Measured properties

- UGeS (P4/nmm, powder, PbFCl type, susceptibility deviates from Curie-Weiss law): Curie-Weiss temperature (experimental) 77 K
- HoBa2Cu3O7 (oxygen deficiency delta unspecified; Curie-Weiss fit): Curie-Weiss temperature (experimental) -17 K
- HoPt2Si2: Curie-Weiss temperature (experimental) 11 K
- UO2: Curie-Weiss temperature (experimental) -185 K
- La0.1Y0.9TiO3 (Pnma): Curie-Weiss temperature (experimental) 19 K
- CsFeF3 (6H): Curie-Weiss temperature (experimental) -85 K
- Mn2PO4F (Curie-Weiss fit above about 100 K): Curie-Weiss temperature (experimental) -50 K
- Gd0.343Er0.657 (fit above 180 K): Curie-Weiss temperature (experimental) 150 K
- CeAl3 (Curie-Weiss behaviour down to 10 K): Curie-Weiss temperature (experimental) -40 K
- MgFeBO4: Curie-Weiss temperature (experimental) -600 K
- (Rh0.1Pd0.9)0.99Fe0.01 (Fm-3m, fcc, modified Curie-Weiss fit, moment scaled with matrix susceptibility): Curie-Weiss temperature (experimental) 33 K
- PrCrO3: Curie-Weiss temperature (experimental) -133 K
- PrMnSi2 (Cmcm, TbFeSi2 type): Curie-Weiss temperature (experimental) 450 K
- GdCo2Si2 (I4/mmm): Curie-Weiss temperature (experimental) -40 K
- Na3UF7: Curie-Weiss temperature (experimental) -290 K
- HoBa2Cu3O6.13 (tetragonal, vacuum annealed, oxygen-deficient): Curie-Weiss temperature (experimental) -19 K
- MgV2O4 (spinel, partial Mg/V site inversion, approximate value): Curie-Weiss temperature (experimental) -840 K
- VF2 (P42/mnm, tetragonal): Curie-Weiss temperature (experimental) -80 K
- UNi2Si2 (I4/mmm, ThCr2Si2 type, in the basal plane): Curie-Weiss temperature (experimental) -530 K
- Gd: Curie-Weiss temperature (experimental) 310 K
- Tb(Ni0.6Co0.4)2B2C: Curie-Weiss temperature (experimental) 16 K
- CsCuCl3 (fit below 420 K Jahn-Teller transition, along a): Curie-Weiss temperature (experimental) 30.5 K
- CsNiCl3 (P63/mmc, hexagonal): Curie-Weiss temperature (experimental) -69 K
- Fe3W3N (η-carbide type): Curie-Weiss temperature (experimental) 110 K
- CuK2Cl4(H2O)2: Curie-Weiss temperature (experimental) 1.2 K
- Fe0.94O (970 to 1500 K): Curie-Weiss temperature (experimental) -90 K
- EuO: Curie-Weiss temperature (experimental) 77 K
- MnSO4 (Curie-Weiss fit to paramagnetic susceptibility): Curie-Weiss temperature (experimental) -24 K
- Rb2MnF5: Curie-Weiss temperature (experimental) -400 K
- CoO (fcc Co sublattice): Curie-Weiss temperature (experimental) -330 K
- UCu5 (F-43m, AuBe5 type): Curie-Weiss temperature (experimental) -260 K
- Ce0.732Th0.268 (γ, approximate, asymptotic fit above the valence transition): Curie-Weiss temperature (experimental) -150 K